Laboratory data

- Be (heat of vaporization to atoms): cohesive energy (lab-measured) 77 kcal/mol
- Au (enthalpy of atomization at 298 K, 298 K): cohesive energy (lab-measured) 88 kcal/mol
- La (enthalpy of atomization at 300 K, 300 K): cohesive energy (lab-measured) 102 kcal/mol
- Ba (enthalpy of atomization at 298 K, 298 K): cohesive energy (lab-measured) 42 kcal/mol
- C (Fd-3m, diamond, 298 K): cohesive energy (lab-measured) 171 kcal/mol
- Au (298 K): cohesive energy (lab-measured) 92 kcal/mol
- Ti (enthalpy of atomisation at 0 K, 0 K): cohesive energy (lab-measured) 112 kcal/mol
- La: cohesive energy (lab-measured) 103 kcal/mol